compound & method & unit cell \\
\hline
Cs (263 K) & experiment & a = 6.13 Å \\
FeAsS (arsenopyrite, C1121/d setting, unique axis c) & experiment & a = 6.55 Å, b = 9.45 Å, c = 5.65 Å \\
YbPd2Si2 (I4/mmm, ThCr2Si2 type) & experiment & a = 4.1 Å \\
BaCd (Pm-3m, B2) & experiment & a = 4.21 Å \\
Ni10P3Sn (T1, Ni10P3Sn type, annealed at 850 C, multiphase sample) & experiment & c = 9.62 Å \\
RbGaSi3O8 (high sanidine, 298 K) & experiment & a = 8.92 Å, b = 13.1 Å, c = 7.25 Å \\
NaNbO3 (orthorhombic perovskite (delta), 298 K) & experiment & a = 5.57 Å, b = 5.5 Å, c = 15.52 Å \\
PtFe3N (Pm-3m, cubic antiperovskite) & experiment & a = 3.86 Å \\
Zr5Si3 (P63/mcm, Mn5Si3 type) & experiment & a = 7.88 Å, c = 5.56 Å \\
Sn (Fd-3m, diamond cubic) & experiment & a = 6.49 Å \\
SnTe (powder) & experiment & a = 6.31 Å \\
Ba3In2O5Cl2 (I4/mmm) & experiment & a = 4.24 Å, c = 24.93 Å \\